Measured properties

Researchers measured GaP (with Ge, Ge's edge is higher) and found that its size of the valence band offset is 0.8 eV.
Researchers measured HfO2 (film, with Si, Si's edge is higher) and found that its size of the valence band offset is 2.5 eV.
Researchers measured GaN ((0001) face, InN on GaN(0001), with InN) and found that its size of the valence band offset is 0.58 eV.
Researchers measured Bi2O3 (α, core-shell heterojunction, with BiOBr, BiOBr's edge is higher) and found that its size of the valence band offset is 0.88 eV.
When Gd2O3 (film, with Si, Si's edge is higher) is measured, the size of the valence band offset is 2.2 eV.
Researchers measured SiO2 (amorphous, with Si) and found that its size of the valence band offset is 4.7 eV.
Researchers measured GaAs ((100) face, GaAs on InAs(100), with InAs, InAs's edge is higher) and found that its size of the valence band offset is 0.17 eV.
When Si (no intralayer, with SiO2) is measured, the size of the valence band offset is 4.9 eV.
When Al2O3 (film, CVD Al2O3, with GaN) is measured, the size of the valence band offset is 1.5 eV.
Researchers measured LaAlO3 (film, with Si, Si's edge is higher) and found that its size of the valence band offset is 3.2 eV.
Researchers measured SiO2 (film, ALD film, with GaN, GaN's edge is higher) and found that its size of the valence band offset is 2.4 eV.
Researchers measured InN (wurtzite, with GaN) and found that its size of the valence band offset is 1.05 eV.
Researchers measured Si (with SiO2) and found that its size of the valence band offset is 4.4 eV.
Researchers measured Cu2O (In2O3 is Sn-doped, with In2O3, Cu2O's edge is higher) and found that its size of the valence band offset is 2.1 eV.
Researchers measured ZnTe (Si overlayer on f substrate, with Si, Si's edge is higher) and found that its size of the valence band offset is 0.85 eV.
Researchers measured (In0.60Ga0.40)2O3 (film, as-deposited ALD Al2O3 on oxide film, before annealing, with Al2O3, (In0.60Ga0.40)2O3's edge is higher, 298 K) and found that its size of the valence band offset is 1.13 eV.
Researchers measured Al2O3 (film, ALD Al2O3, with GaN) and found that its size of the valence band offset is 1.2 eV.
Researchers measured CdSe (F-43m, film, zincblende, type II alignment, with ZnTe) and found that its size of the valence band offset is 0.64 eV.
Researchers measured Si3N4 (amorphous, film, (001) face, face is that of the Si substrate, with Si) and found that its size of the valence band offset is 1.6 eV.
Researchers measured HfO2 (film, ALD oxide, strained InGaAs on GaAs, with In0.15Ga0.85As, In0.15Ga0.85As's edge is higher) and found that its size of the valence band offset is 2.67 eV.
When Cu2ZnSnS4 (film, with CdS, Cu2ZnSnS4's edge is higher) is measured, the size of the valence band offset is 1.02 eV.
Researchers measured Si (amorphous SiO2 film, with SiO2, Si's edge is higher) and found that its size of the valence band offset is 4.8 eV.
Researchers measured Ge (non-degenerate p-type Ge on non-degenerate GaAs, approximate, derived from built-in voltages, with GaAs, 298 K) and found that its size of the valence band offset is 0.55 eV.
When CuInSe2 (with CdS) is measured, the size of the valence band offset is 0.8 eV.
Researchers measured InAs (with GaSb) and found that its size of the valence band offset is 0.46 eV.
Researchers measured Si (with SrTiO3, Si's edge is higher) and found that its size of the valence band offset is 2.1 eV.
When SiO2 (film, MBE film, with GaN, GaN's edge is higher) is measured, the size of the valence band offset is 2 eV.
Researchers measured GaAs ((001) face, with AlAs, GaAs's edge is higher) and found that its size of the valence band offset is 0.5 eV.
When InAs ((110) face, amorphous Ge on InAs(110), with Ge, Ge's edge is higher) is measured, the size of the valence band offset is 0.33 eV.
When InAs ((001) face, with GaSb, GaSb's edge is higher) is measured, the size of the valence band offset is 0.55 eV.
Researchers measured GaAs (with Si) and found that its size of the valence band offset is 0.05 eV.
Researchers measured CaO (film, with GaN, GaN's edge is higher) and found that its size of the valence band offset is 1 eV.